Values from experiment

formula & method & resistivity [μΩ cm] \\
\hline
Cu (drawn, 373 K) & experiment & 2.4 \\
Ag (near room temperature, 298 K) & experiment & 1.6 \\
Au (99%+ purity, 293 K) & experiment & 2.4 \\
Ni (99.6% purity, 293 K) & experiment & 9.5 \\
Cu (commercial purity, electrolytic tough pitch, 293 K) & experiment & 1.8 \\
Rb (DC) & experiment & 12 \\
Cd (in the basal plane, 298 K) & experiment & 6.8 \\
Tb (273 K) & experiment & 110 \\